Measured properties

Task: give the experimental result for CuCrRhSe4 (Fd-3m, spinel).
Answer: Curie-Weiss temperature 255 K

Q: What Curie-Weiss temperature has been measured for Ce?
A: -46 K.

Q: What Curie-Weiss temperature has been measured for MnSO4?
A: -18 K.

Task: give the experimental result for MnSe (Fm-3m, NaCl type).
Answer: Curie-Weiss temperature -360 K

Q: What Curie-Weiss temperature has been measured for Pr2O3?
A: -71 K.

Task: give the experimental result for U0.98Th0.02Al2 (Curie-Weiss fit above 60 K).
Answer: Curie-Weiss temperature -237 K

Task: give the experimental result for ErAuGa (Pnma, TiNiSi type).
Answer: Curie-Weiss temperature 1.5 K

Task: give the experimental result for Rb2CuF4.
Answer: Curie-Weiss temperature 13 K

Task: give the experimental result for SrYb2S4 (Pnma, CaFe2O4 type).
Answer: Curie-Weiss temperature -38 K

Q: What Curie-Weiss temperature has been measured for HoFe4Al8 (I4/mmm, ThMn12 type)?
A: -66 K.

Task: give the experimental result for ReOF4.
Answer: Curie-Weiss temperature -34 K

Task: give the experimental result for MnF2.
Answer: Curie-Weiss temperature -100 K

Task: give the experimental result for Ni2MnIn (Fm-3m, L2_1).
Answer: Curie-Weiss temperature 318 K

Task: give the experimental result for PdPtF6 (R-3, LiSbF6 type).
Answer: Curie-Weiss temperature 22 K

Q: What Curie-Weiss temperature has been measured for ErAl1.7Ni0.3?
A: 6 K.

Task: give the experimental result for ErVO3 (distorted perovskite, annealed sample).
Answer: Curie-Weiss temperature -22 K

Q: What Curie-Weiss temperature has been measured for La1.85Sr0.15Cu0.97Ga0.03O4 (low-temperature Curie-Weiss fit with constant term, within 1 K)?
A: 0 K.

Task: give the experimental result for RbFe3(SO4)2(OH)6 (R-3m, jarosite).
Answer: Curie-Weiss temperature -829 K

Task: give the experimental result for CoSe2.
Answer: Curie-Weiss temperature -160 K

Q: What Curie-Weiss temperature has been measured for GdNi2P2?
A: -5 K.

Task: give the experimental result for NdOs4P12 (filled skutterudite, Curie-Weiss fit below 50 K).
Answer: Curie-Weiss temperature 1 K

Task: give the experimental result for Ho2(SO4)3(H2O)8.
Answer: Curie-Weiss temperature -7 K

Q: What Curie-Weiss temperature has been measured for Cr5S6 (fitted over 470-580 K)?
A: -677 K.

Task: give the experimental result for PrCo4P9Ge3 (Im-3, filled skutterudite).
Answer: Curie-Weiss temperature -24.8 K